Laboratory data

## Fe(Rh0.971Pd0.029)1.08
Measured results
Curie temperature: 664 K

## UGe2
Measured results
Curie temperature: 50 K

## BaFe12O19 (ceramic, commercial permanent-magnet material)
Measured results
Curie temperature: 720 K

## Au4Mn
Measured results
Curie temperature: 371 K

## GdCl3
Measured results
Curie temperature: 2.218 K

## CeRu2Ge2 (ferromagnetic below this, antiferromagnetic above)
Measured results
Curie temperature: 7.4 K

## La0.67Ba0.22Sr0.11MnO3 (Pnma, orthorhombic perovskite)
Measured results
Curie temperature: 345 K

## Ni (polycrystal, approximate; commercial purity, 99.4% Ni)
Measured results
Curie temperature: 633 K

## CoFe2O4 (spinel, ferrimagnetic ordering temperature)
Measured results
Curie temperature: 793 K

## La0.7Sr0.3MnO3 (rhombohedral perovskite)
Measured results
Curie temperature: 370 K

## TbRh4B4 (magnetic ordering temperature from susceptibility cusp, zero pressure)
Measured results
Curie temperature: 7.17 K

## Y(Co0.83Al0.17)2
Measured results
Curie temperature: 16 K

## Sm0.55Sr0.45MnO3 (ferromagnetic clusters, in 100 Oe, oxygen-annealed)
Measured results
Curie temperature: 134 K

## Fe2.94O4 (magnetite, slightly oxidised magnetite, from average hyperfine field)
Measured results
Curie temperature: 871 K

## CuCr2Se3Br (Fd-3m, spinel)
Measured results
Curie temperature: 274 K

## Nd0.5Sr0.5MnO3 (perovskite, ferromagnetic metallic above 150 K)
Measured results
Curie temperature: 250 K

## La0.65Nd0.05Ba0.3MnO3
Measured results
Curie temperature: 325 K

## Fe5C2 (χ)
Measured results
Curie temperature: 538 K

## Mn4N
Measured results
Curie temperature: 750 K

## Lu2Co17 (P63/mmc, Th2Ni17 type)
Measured results
Curie temperature: 1210 K

## La0.7Sr0.3MnO3 (film, approximate; 35 nm epitaxial film, slightly strained on SrTiO3(001) or LSAT(001))
Measured results
Curie temperature: 340 K

## ErCo4B
Measured results
Curie temperature: 387 K

## Ni0.879Pd0.121 (polycrystal, approximate, annealed, from thermal expansion)
Measured results
Curie temperature: 630 K

## Nd0.4La0.3Sr0.3MnO3
Measured results
Curie temperature: 308 K

## HoB2 (P6/mmm, polycrystal, AlB2 type, magnetic ordering temperature, possibly not simple ferromagnetic)
Measured results
Curie temperature: 15 K

## Cr2Te3 (film, 40.3 nm thick, bulk-like, CVD on mica)
Measured results
Curie temperature: 160 K

## Co0.699Ti0.301 (P63/mmc, MgNi2 type)
Measured results
Curie temperature: 33 K

## Sm0.45Pr0.1Sr0.45MnO3
Measured results
Curie temperature: 132 K

## Cu2MnIn (Fm-3m, Heusler)
Measured results
Curie temperature: 520 K

## Fe3O4 (spinel, approximate)
Measured results
Curie temperature: 850 K

## Cu0.55Ni0.45 (polycrystal, approximate, textured tape annealed at 1000 C)
Measured results
Curie temperature: 10 K

## Er0.9Tb0.1 (on warming, approximate, conical ferromagnetic structure)
Measured results
Curie temperature: 40 K